Reported measurements

formula, source, unit cell
"Np (γ, bcc, 873 K)", experimental, a = 3.52 Å
"RbFe11O17 (P63/mmc, KFe11O17 type)", experimental, "a = 5.927 Å, c = 23.88 Å"